Experimental results

According to lab measurements, Np (P4212, β, phase stable above 280 C) has a unit cell of a = 4.883 Å, c = 3.389 Å.